Values from experiment

formula	refractive index (measured)
K2Pt(NO2)2Br4 (isomer with NO2 trans to NO2, least principal value)	1.809
SiC (at 589 nm, α (hexagonal, synthetic moissanite), along c)	2.691
ZnS (F-43m, at 589 nm, sphalerite, natural mineral)	2.369
FeSO4(H2O)7 (at 589 nm, melanterite)	1.5